Experimental results

As measured, Fe (255 K) is found to have a thermal conductivity of 81.3 W/(m K).

As measured, ZnSb (298 K) is found to have a thermal conductivity of 1.4 W/(m K).

TiC (373 K) was studied experimentally, and its thermal conductivity equals 25.1 W/(m K).

Ti (P63/mmc, α (hcp), commercially pure) was studied experimentally, and its thermal conductivity equals 16 W/(m K).

Pt (200 K) was studied experimentally, and its thermal conductivity equals 70.65 W/(m K).

Ge (300 K) was studied experimentally, and its thermal conductivity equals 65.3 W/(m K).

As measured, Al6Si2O13 (mullite, single crystal or low-porosity sintered, 673 K) is found to have a thermal conductivity of 4.6 W/(m K).

ThO2 (ceramic, pore-free) was studied experimentally, and its thermal conductivity equals 8.49 W/(m K).

H2O (ice, 273 K) was studied experimentally, and its thermal conductivity equals 2.14 W/(m K).

Si0.7Ge0.3 (p-type, doped thermoelectric alloy, 600 K) was studied experimentally, and its thermal conductivity equals 4.57 W/(m K).

As measured, Re (100 K) is found to have a thermal conductivity of 58.9 W/(m K).

As measured, Fe (673 K) is found to have a thermal conductivity of 50.31 W/(m K).